## Gd3Sc2Ga3O12 (garnet, Nd,Cr-codoped)
Measured results
refractive index: 1.942

## LiF (film, at 550 nm, evaporated crystalline film)
Measured results
refractive index: 1.36

## NaHSO3 (at 589 nm, greatest principal value, 298 K)
Measured results
refractive index: 1.685

## Si (polycrystal, at 600 nm, deposited polysilicon film, approximate)
Measured results
refractive index: 4.1

## H4(NH4)2Al2(PO4)4(H2O)1 (at 589 nm, middle principal value)
Measured results
refractive index: 1.586

## Bi12TiO20
Measured results
refractive index: 2.56

## Na2B4O7(H2O)10 (at 486 nm, borax, greatest principal value)
Measured results
refractive index: 1.4778

## MnS (Fm-3m, at 700 nm, α)
Measured results
refractive index: 2.753

## CaTiSiO5 (at 589 nm, sphene, natural, near-ideal composition, greatest principal value)
Measured results
refractive index: 2.095

## GaAs (amorphous, film, at 1000 nm, flash evaporated)
Measured results
refractive index: 3.8

## NdP5O14 (laser crystal emitting near 1051 nm, along a, 298 K)
Measured results
refractive index: 1.607

## Al2O3 (corundum)
Measured results
refractive index: 1.766